Laboratory data

## Dy (sublimation enthalpy at 25 C, 298 K)
Measured results
cohesive energy: 298.33 kJ/mol

## Nb (sublimation enthalpy to monatomic gas at 298 K, 298 K)
Measured results
cohesive energy: 725.9 kJ/mol

## Ge (enthalpy of atomization of the standard state, 298 K)
Measured results
cohesive energy: 372 kJ/mol

## B (sublimation enthalpy to monatomic gas at 298 K, 298 K)
Measured results
cohesive energy: 562.7 kJ/mol

## Tb (standard enthalpy of atomization)
Measured results
cohesive energy: 389 kJ/mol

## Mn (standard enthalpy of atomization)
Measured results
cohesive energy: 279 kJ/mol

## Cd (enthalpy of atomization)
Measured results
cohesive energy: 112 kJ/mol

## Li (atomisation enthalpy at 298.15 K, 298.15 K)
Measured results
cohesive energy: 159.37 kJ/mol

## Yb (enthalpy of atomization at room temperature, 298 K)
Measured results
cohesive energy: 152 kJ/mol

## B (atomization enthalpy of standard state, 298 K)
Measured results
cohesive energy: 559.9 kJ/mol

## Ru (standard enthalpy of atomisation from the element's standard state, not 0 K energy)
Measured results
cohesive energy: 645 kJ/mol

## W (bcc, atomisation enthalpy at 298 K, 298 K)
Measured results
cohesive energy: 836.8 kJ/mol

## S (sublimation enthalpy to atoms)
Measured results
cohesive energy: 277 kJ/mol

## Ra (atomisation enthalpy at 298 K, 298 K)
Measured results
cohesive energy: 161.9 kJ/mol

## Nb (enthalpy of atomisation at 298.15 K, 298.15 K)
Measured results
cohesive energy: 725.9 kJ/mol

## Pd (enthalpy of atomization at 298 K, 298 K)
Measured results
cohesive energy: 378.2 kJ/mol